| composition | magnetic order, lab-measured |
|---|---|
| Y3Co13B2 | ferromagnetic |
| Bi0.5Sr0.25Ba0.25Fe0.5Mn0.25Ti0.25O3 (ceramic, double perovskite) | ferrimagnetic |
| CoAl2O4 (Fd-3m, spinel, collinear; sample dependent) | antiferromagnetic |
| Fe (α, 298 K) | ferromagnetic |
| Y2CrMnO6 (Pnma) | ferrimagnetic |
| NdRu4P12 (polycrystal, filled skutterudite) | ferromagnetic |
| Sr2Mn2O5 | antiferromagnetic |
| Cs3MnCl5 | antiferromagnetic |
| FeMn (disordered fcc, noncollinear, four sublattices) | antiferromagnetic |
| FeGeO3 (Pbca) | antiferromagnetic |
| CsNiF3 (ferromagnetic chains along c, antiferromagnetic order in ab-planes) | antiferromagnetic |
| Mn0.33Cr0.67S (NaCl type) | antiferromagnetic |